Experimental results

compound	unit cell (measured)
URe2 (P63/mmc, MgZn2 type, high-temperature form, above 180 C)	a = 5.43 Å, c = 8.5 Å